Values from experiment

composition, source, quadrupole splitting [mm/s]
"FeZn13 (C2/m, zeta, for Fe, 300 K)", measured, 0.153
"YBa2(Cu0.99Fe0.01)3O7 (orthorhombic, doublet C, site not assigned; same for Fe fraction x = 0.001 to 0.01, for Fe, 293 K)", measured, 0.3